Q: What formation enthalpy has been measured for Mn3N2 (η, 298 K)?
A: -191.6 kJ/mol.

Task: give the experimental result for AlCl3(H2O)6 (chloraluminite, 298.15 K).
Answer: formation enthalpy -2691.6 kJ/mol

Task: give the experimental result for LiH.
Answer: formation enthalpy -97 kJ/mol

Q: What formation enthalpy has been measured for H2SiO3 (298 K)?
A: -1189 kJ/mol.

Task: give the experimental result for SeBr4 (298.15 K).
Answer: formation enthalpy -70 kJ/mol

Q: What formation enthalpy has been measured for CuCN (298 K)?
A: 95 kJ/mol.

Task: give the experimental result for ReO3 (298 K).
Answer: formation enthalpy -605 kJ/mol

Task: give the experimental result for CoS2 (298 K).
Answer: formation enthalpy -140.2 kJ/mol

Task: give the experimental result for MnSO4 (298 K).
Answer: formation enthalpy -1047 kJ/mol

Task: give the experimental result for Al2O3 (alpha, 298.15 K).
Answer: formation enthalpy -1675.7 kJ/mol

Q: What formation enthalpy has been measured for MnO2 (pyrolusite, 298 K)?
A: -520 kJ/mol.

Task: give the experimental result for Na2SO4 (Cmcm, III, 298.15 K).
Answer: formation enthalpy -1384.9 kJ/mol